Measurements on TiO2 (I41/amd, at 527 nm, anatase, along c) yield a refractive index of 2.5126.

By experiment, one obtains for KFe(SO4)2(H2O) (at 589 nm, krausite, single listed value) a refractive index of 1.65.

Measurements on CaMnMg2Fe2(PO4)4(OH)2(H2O)8 (at 589 nm, jahnsite, least principal value) yield a refractive index of 1.64.

By experiment, one obtains for CaU2Si6O19(H2O)5 (at 589 nm, haiweeite, greatest principal value) a refractive index of 1.578.

By experiment, one obtains for ZnO (film, at 450 nm) a refractive index of 2.07.

Measurements on Nb (at 451 nm) yield a refractive index of 2.66.

Measurements on Si (Fd-3m, at 1078 nm, diamond cubic) yield a refractive index of 3.55.

Measurements on MgAlBO4 (at 589 nm, greatest principal value) yield a refractive index of 1.708.

By experiment, one obtains for Yb2O3 (at 589 nm, C-type) a refractive index of 1.947.

By experiment, one obtains for CaTiSiO5 (at 589 nm, sphene, greatest principal value) a refractive index of 2.

Measurements on PbO(H2O) (Pca21, at 589 nm, orthorhombic) yield a refractive index of 2.229.

By experiment, one obtains for Al2SiO5 (andalusite, approximate average index) a refractive index of 1.64.

Measurements on Na3Mg(CO3)2Cl (at 535 nm, northupite) yield a refractive index of 1.518.

Measurements on CuSeO3(H2O)2 (P212121, at 589 nm, chalcomenite, middle principal value) yield a refractive index of 1.732.

By experiment, one obtains for Ca3Mn(SO4)2(OH)6(H2O)3 (P-62c, at 589 nm, despujolsite, along c) a refractive index of 1.682.

By experiment, one obtains for FeAsO4(H2O)2 (at 589 nm, scorodite, least principal value) a refractive index of 1.785.